{"formula": "Si3N4 (ceramic, pressureless sintered)", "source": "measured", "thermal conductivity [W/(m K)]": 14.7}
{"formula": "Co (293 K)", "source": "measured", "thermal conductivity [W/(m K)]": 93}
{"formula": "BAs (F-43m, zincblende, 298 K)", "source": "measured", "thermal conductivity [W/(m K)]": 1300}
{"formula": "CaO (ceramic, 8.75% porosity, 800 K)", "source": "measured", "thermal conductivity [W/(m K)]": 8}